Measured properties

(Cr0.4Ti0.6)5S6 (Curie-Weiss fit with temperature-independent term) | measured | Curie-Weiss temperature -29 K
Dy2Ir2O7 (20 to 60 K) | measured | Curie-Weiss temperature -3.4 K
CrCl2 | measured | Curie-Weiss temperature -149 K
PrBa2Cu3O6.4 (ceramic, tetragonal, modified Curie-Weiss fit above 40 K) | measured | Curie-Weiss temperature -6 K